Reported measurements

formula, source, refractive index
"K2CuCl4(H2O)2 (at 589 nm, mitscherlichite, in the basal plane)", experimental, 1.6
"Al(NO3)3(H2O)9 (at 589 nm, orthorhombic)", experimental, 1.5
"SiO2 (amorphous, fiber glass)", experimental, 1.4
"C (Fd-3m, at 589 nm, diamond, natural mineral)", experimental, 2.4
"KAlSi3O8 (at 589 nm, orthoclase, mean refractive index)", experimental, 1.5
"Ca4Al2Fe2O10 (at 589 nm, brownmillerite, least principal value)", experimental, 2
"KLiMn2Si4O12 (C2/m, at 589 nm, norrishite 1M, least principal value)", experimental, 1.6
"Ca(N3)2(N2H4)2 (at 589 nm, orthorhombic, least principal value)", experimental, 1.6